{"formula": "Nb4AlC3 (413 MAX phase, average, parallel to basal planes, in the basal plane)", "source": "measured", "longitudinal speed of sound [m/s]": 7770}
{"formula": "Cr2GeC (211 MAX phase)", "source": "measured", "longitudinal speed of sound [m/s]": 6300}